Laboratory data

[experimental] SnS (5e+18 carriers per cm³, along a, 300 K): hole mobility = 90 cm²/(V s)
[experimental] Pb0.946Eu0.054Se (film, 8.9e+18 carriers per cm³, p-type, Ag doped, epilayer on BaF2, Hall coefficient at 1 T, Hall, 77.4 K): hole mobility = 580 cm²/(V s)
[experimental] PbTe (1.7e+19 carriers per cm³, p-type, Au-doped 1.9e-2 at.%, Hall, 300 K): hole mobility = 490 cm²/(V s)
[experimental] ZnO (film, 3.5e+13 carriers per cm³, p-type, N-doped, annealed at 500 C): hole mobility = 0.8 cm²/(V s)
[experimental] Ge (1e+14 carriers per cm³, p-type, In-doped, Hall, 290 K): hole mobility = 1800 cm²/(V s)
[experimental] P (polycrystal, black, Hall, 300 K): hole mobility = 400 cm²/(V s)
[experimental] Si (Fd-3m, diamond, low doping, 298 K): hole mobility = 480 cm²/(V s)
[experimental] Si (Fd-3m, diamond, Hall, 300 K): hole mobility = 370 cm²/(V s)
[experimental] CdTe (approximate, 300 K): hole mobility = 45 cm²/(V s)
[experimental] Pb0.98Na0.02Te(MgTe)0.01 (1.1e+20 carriers per cm³, p-type, Hall, 298 K): hole mobility = 93 cm²/(V s)
[experimental] Si (maximum mobility): hole mobility = 450 cm²/(V s)
[experimental] InSb (F-43m, zincblende, carrier density below 1e15 cm-3, 77 K): hole mobility = 9000 cm²/(V s)
[experimental] InSb (3e+17 carriers per cm³, p-type, Mn or Ge doped, at 10 T, Hall, 77 K): hole mobility = 500 cm²/(V s)
[experimental] ZnO (film, 1.1e+16 carriers per cm³, p-type, N-doped): hole mobility = 15.8 cm²/(V s)
[experimental] InAs (approximate): hole mobility = 450 cm²/(V s)
[experimental] PbSe (drift, 300 K): hole mobility = 900 cm²/(V s)
[experimental] GaN (P63mc, film, 2.6e+17 carriers per cm³, wurtzite, p-type, Mg-doped, MOCVD, Hall): hole mobility = 11.9 cm²/(V s)
[experimental] PbS: hole mobility = 620 cm²/(V s)
[experimental] Mg3Sb2 (P-3m1, trigonal): hole mobility = 100 cm²/(V s)
[experimental] InAs0.23Sb0.77 (film, 3e+16 carriers per cm³, p-type epitaxial layer on p-InSb/GaAs, 77 K): hole mobility = 923 cm²/(V s)
[experimental] GaSb (F-43m, zincblende): hole mobility = 750 cm²/(V s)
[experimental] PtSb2 (p-type, Hall coefficient 1.89 cm3/C, Hall, 77 K): hole mobility = 1720 cm²/(V s)
[experimental] InP (F-43m, zincblende, undoped, 300 K): hole mobility = 200 cm²/(V s)
[experimental] GaAs (2e+15 carriers per cm³, p-type, zinc-doped, 300 K): hole mobility = 200 cm²/(V s)
[experimental] InSb (bulk, approximate value, 300 K): hole mobility = 750 cm²/(V s)
[experimental] UO2 (293 K): hole mobility = 10 cm²/(V s)
[experimental] ZnO (film, 2.8e+19 carriers per cm³, p-type, Ga-doped, N-implanted 1e16 cm-2, annealed at low temperature): hole mobility = 0.6 cm²/(V s)
[experimental] LaCuOSe (film, epitaxial film, nominally undoped, approximate, Hall, 298 K): hole mobility = 8 cm²/(V s)
[experimental] CuGaSe2 (298 K): hole mobility = 20 cm²/(V s)
[experimental] GaAs (film, 7.1e+14 carriers per cm³, p-type, Mn-doped, MBE layer, Hall, 77 K): hole mobility = 7200 cm²/(V s)
[experimental] Ge (light doping, 1e14 cm-3, 298 K): hole mobility = 1900 cm²/(V s)
[experimental] PbSe (intrinsic, 300 K): hole mobility = 950 cm²/(V s)